Mo0.5Ru0.5 has no band gap: it is a metal.

LaRu4P12 is a metallic conductor, and has no band gap.